Experimental results

BaCl2(H2O)2 (at 1 kHz, 298 K) | experimental | static permittivity 9
SiC (α, 300 K) | experimental | static permittivity 10.2
ZrO2 (film, sputtered at room temperature, 200-300 nm thick) | experimental | static permittivity 25
KH2PO4 (clamped, along c) | experimental | static permittivity 21
HfO2 (monoclinic) | experimental | static permittivity 17
HfO2 (cubic) | experimental | static permittivity 50
LiTaO3 (trigonal (3m), high-frequency operation, along c) | experimental | static permittivity 43
KCl (host lattice value at 0 K, without Li+ dipole contribution, 0 K) | experimental | static permittivity 4.49
CaTiO3 (ceramic, at microwave frequencies) | experimental | static permittivity 175
Sr0.75Ba0.25Nb2O6 (unclamped, along c) | experimental | static permittivity 3400
Ba3Zr0.1275Ni0.0725Zn0.885Ta1.915O9 (ceramic, perovskite, at microwave frequency) | experimental | static permittivity 29.7
Zn1.4Ti0.32Zr0.08Fe1.2O4 (α) | experimental | static permittivity 38